Laboratory data

formula, source, band gap [eV]
"CdSnP2 (direct, 298 K)", lab-measured, 1.17
"CuInS2 (film, chalcopyrite, p-type, AACVD-grown polycrystalline film)", lab-measured, 1.46
"B (thermal gap, intrinsic region above 200 C, Hall effect)", lab-measured, 1.38
"HfS2 (indirect, bulk, approximate)", lab-measured, 2.1